Laboratory data

composition, source, work function [eV]
"Rb (Im-3m, bcc)", experimental, 2.1
"W ((011) face, bcc)", experimental, 5.7
Ge (diamond), experimental, 4.6
SrB6 (Richardson work function), experimental, 2.7
C (relatively uncertain), experimental, 5
"ZnO ((000-1) face, cleaved and annealed to 800 K)", experimental, 4.6
LaB6 (average value), experimental, 2.7
Co, experimental, 4.7